Experimental results

composition & method & density [g/cm³] \\
\hline
NaH (Fm-3m, halite type) & experiment & 1.37 \\
CaFe4O7 (R-3c, hexagonal R-3c, stabilised by up to 2 mol% Me2O3 or MeO2) & experiment & 4.6 \\
GeO2 (polycrystal, α-quartz) & experiment & 4.28 \\
ZnS (P63mc, α, wurtzite) & experiment & 4.08 \\
Be3Al2Si6O18 (beryl, heliodor) & experiment & 2.69 \\
Pb3P2S8 (cubic) & experiment & 4.78 \\
Cu6WSnS8 (kiddcreekite, cubic, X-ray density) & experiment & 4.88 \\
Sr0.75Ba0.25Nb2O6 & experiment & 5.4 \\
Co3Se4 (Fd-3m, bornhardtite, calculated from X-ray cell) & experiment & 6.166 \\
Al2SiO4F2 (topaz, colorless gem) & experiment & 3.56 \\
CaMgSiO4 (Pnma, monticellite) & experiment & 3.1 \\
SrFe12O19 (M-type hexaferrite) & experiment & 5.11 \\
Al3(PO4)2(OH)3(H2O)5 (wavellite, specific gravity of mineral) & experiment & 2.36 \\
C (amorphous, film, tetrahedral amorphous carbon, 1000 A film, pulsed laser deposited at 11 J/cm2) & experiment & 2.96 \\
In2S3 (I41/amd, β) & experiment & 4.613 \\
NaClO4H2O (hexagonal) & experiment & 2.02 \\